- NaCl (80 K): thermal conductivity (experimental) 0.35 W/(cm K)
- Ba (provisional value, 295 K): thermal conductivity (experimental) 0.18 W/(cm K)
- C (diamond, type IIa, 298.2 K): thermal conductivity (experimental) 23 W/(cm K)
- Ga0.82In0.18Sb (polycrystal, n- or p-type, Te or Zn doped, 700 K): thermal conductivity (experimental) 0.042 W/(cm K)
- SiO2 (amorphous, bulk, 300 K): thermal conductivity (experimental) 0.014 W/(cm K)
- Ni (purity at least 99.9%, 1400 K): thermal conductivity (experimental) 0.8 W/(cm K)
- Ni2B (290 K): thermal conductivity (experimental) 0.55 W/(cm K)
- Mo (1400 K): thermal conductivity (experimental) 1 W/(cm K)
- Cu (at 273 or 293 K): thermal conductivity (experimental) 4 W/(cm K)
- Al2SiO4F2 (topaz, natural Brazil topaz, some OH may replace F, along c, 416.5 K): thermal conductivity (experimental) 0.13 W/(cm K)
- Sn (194 K): thermal conductivity (experimental) 0.72 W/(cm K)
- HgTe (F-43m, zincblende, 300 K): thermal conductivity (experimental) 0.026 W/(cm K)
- SiC (polycrystal, β, CVD, 99.4% dense, 0.05 um grains, 1273 K): thermal conductivity (experimental) 0.1 W/(cm K)
- NaCl (rock salt, 273.2 K): thermal conductivity (experimental) 0.07 W/(cm K)
- Al2O3 (sapphire, 298.2 K): thermal conductivity (experimental) 0.46 W/(cm K)
- TiN: thermal conductivity (experimental) 0.12 W/(cm K)
- SiC (hexagonal): thermal conductivity (experimental) 4.9 W/(cm K)
- Al2O3 (ceramic, α, 99.5% pure, 98% dense, 2000 K): thermal conductivity (experimental) 0.06 W/(cm K)
- Ni (at least 99.9% pure, 14 K): thermal conductivity (experimental) 7.6 W/(cm K)
- Al2O3 (R-3c, corundum, along c, 382.4 K): thermal conductivity (experimental) 0.26 W/(cm K)
- Nb (low temperature, purity-dependent, 4.2 K): thermal conductivity (experimental) 0.08 W/(cm K)
- Au (973 K): thermal conductivity (experimental) 2.8 W/(cm K)
- UO2: thermal conductivity (experimental) 0.08 W/(cm K)
- Ag (573 K): thermal conductivity (experimental) 4.1 W/(cm K)